Reported measurements

[experimental] Cs2Pd(CN)4(H2O) (hexagonal): density = 3.115 g/cm³
[experimental] Cu8SiS6 (theoretical density from X-ray cell): density = 5.2 g/cm³
[experimental] B (crystalline form): density = 2.5 g/cm³
[experimental] Pr6Ge2.5S14 (hexagonal, calculated from X-ray cell): density = 4.74 g/cm³
[experimental] BaS (given as specific gravity): density = 4.25 g/cm³
[experimental] RhAsTe (pyrite type, 298 K): density = 8.66 g/cm³
[experimental] Dy3Ru4Al12 (P63/mmc, Gd3Ru4Al12 type, 298 K): density = 6.3 g/cm³
[experimental] Zn(OH)2 (ε, orthorhombic): density = 3.053 g/cm³